Laboratory data

Measurements on GdCl3(H2O)6 (at 589 nm, greatest principal value) yield a refractive index of 1.6.
By experiment, one obtains for SnO2 (at 589 nm, cassiterite, greatest principal value) a refractive index of 2.1.
By experiment, one obtains for TiO1.79 (film, at 632.8 nm, ALD at 150 C, as deposited) a refractive index of 2.2.
By experiment, one obtains for MgAl2O4 (Fd-3m, at 589 nm, spinel, synthetic) a refractive index of 1.7.
Measurements on Al2O3 (Cr-doped (ruby), along c) yield a refractive index of 1.8.
By experiment, one obtains for Ba0.5Sr0.5Nb2O6 (P4bm, at 632.8 nm, in the basal plane) a refractive index of 2.3.
By experiment, one obtains for CdS (at 5300 nm, hexagonal, in the basal plane) a refractive index of 2.2.
Measurements on K2S4O6 (at 589 nm, greatest principal value, 298 K) yield a refractive index of 1.6.
By experiment, one obtains for CaWO4 (I41/a, approximate, 0.5% Ho-doped laser crystal, in the basal plane) a refractive index of 1.9.
By experiment, one obtains for V2O5 (film, sputtered film, visible range) a refractive index of 2.4.
Measurements on MgF2 (film, approximate, evaporated film, visible) yield a refractive index of 1.4.
By experiment, one obtains for AlF3 (film, evaporated film) a refractive index of 1.4.
By experiment, one obtains for AgGaS2 (I-42d, at 1200 nm, in the basal plane) a refractive index of 2.4.
Measurements on Ca3SiO5 (at 589 nm, alite, monoclinic, least principal value) yield a refractive index of 1.7.
Measurements on AlAs (transparent region) yield a refractive index of 3.1.
By experiment, one obtains for Cu2(OH)3Cl (at 589 nm, paratacamite) a refractive index of 1.8.
Measurements on Al2Si4O10(OH)2 (at 589 nm, pyrophyllite, triclinic, middle principal value) yield a refractive index of 1.6.
By experiment, one obtains for LiNbO3 (at 633 nm, in the basal plane, 297.65 K) a refractive index of 2.3.
Measurements on K4Ce(SO4)4(H2O)2 (at 589 nm, middle principal value) yield a refractive index of 1.6.
By experiment, one obtains for KTa0.63Nb0.37O3 (at 633 nm, m3m) a refractive index of 2.3.
By experiment, one obtains for FeAl2O4 (Fd-3m, at 589 nm, hercynite) a refractive index of 1.8.
By experiment, one obtains for Cu2Mg2(PO4)2(OH)2(H2O)5 (at 589 nm, nissonite, greatest principal value) a refractive index of 1.6.
By experiment, one obtains for CdS (at 1064 nm) a refractive index of 2.3.
Measurements on H4Fe2Si2O9(H2O)2 (at 589 nm, canbyite, average, indices variable, middle principal value) yield a refractive index of 1.6.